formula, source, density [g/cm³]
"Po (Pm-3m, simple cubic)", experimental, 9.2
"Ta (Im-3m, bcc, uncertain, 298 K)", experimental, 16.6
"CdAl2Se4 (Fd-3m, spinel, high-pressure phase, made at 4.5 GPa and 400 C)", experimental, 5.13
"C (graphite, given as specific gravity)", experimental, 2.25
"EuSO4 (Pnma, BaSO4 type)", experimental, 5.38
"SrPt5 (P6/mmm, Cu5Ca type)", experimental, 16.14
"Al2O3 (Fd-3m, γ)", experimental, 3.6
"Be (hexagonal, 293 K)", experimental, 1.86
"Gd (P63/mmc, hcp, 298 K)", experimental, 7.92
"Ce2S3 (I-43d, D7_3 type, cubic)", experimental, 5.1
MgO, experimental, 3.5
"AlSb (F-43m, zincblende, 300 K)", experimental, 4.26
Pd2Al, experimental, 9.339
(CaO)4(Al2O3)(H2O)7, experimental, 2.28
Mo3Si (cubic), experimental, 8.8
"Pr2Fe17 (R-3m, Th2Zn17 type, X-ray density)", experimental, 7.71